Reported measurements

Ru2Ge3 (high-temperature, thermal gap) | measured | band gap 0.34 eV